| Material | Energy gap (eV) |
|---|---|
| Cs2TiI2Br4 | 1.38 |
| bismuth titanate (Bi4Ti3O12) | 3.1 |
| titanium digermanide | 0 |
| cesium hexabromotitanate | 1.8 |